Laboratory data

According to lab measurements, SiO2 (amorphous, silica glass fiber, 100 um diameter) has a Young's modulus of 69 GPa. In the laboratory, Fe (approximate, listed jointly for iron and low-carbon steel) shows a Young's modulus of 207 GPa. In the laboratory, Te (crystallographic direction not reported, 298 K) shows a Young's modulus of 41 GPa. According to lab measurements, SiO2 (amorphous, film, TEOS-deposited, relative to thermal SiO2 taken as 70 GPa) has a Young's modulus of 57 GPa. According to lab measurements, Ga (pseudotetragonal, 273 K) has a Young's modulus of 93 GPa. In the laboratory, Rh (Fm-3m, fcc) shows a Young's modulus of 373 GPa. According to lab measurements, Mn has a Young's modulus of 195 GPa. In the laboratory, Cu (maximum over directions, along [111]) shows a Young's modulus of 190 GPa.